As measured, Mg (minimum over crystal directions) is found to have a Young's modulus of 43.4 GPa.
As measured, Au (along [001]) is found to have a Young's modulus of 42.9 GPa.
As measured, Au (fcc, along [110]) is found to have a Young's modulus of 81 GPa.
BN (ceramic, hexagonal, hot isostatically pressed, porosity up to 2%) was studied experimentally, and its Young's modulus equals 45 GPa.